As measured, Zn (sublimation enthalpy at 25 C, 298 K) is found to have a cohesive energy of 130.5 kJ/mol.

As measured, Be (enthalpy of atomisation at 298 K, 298 K) is found to have a cohesive energy of 327.26 kJ/mol.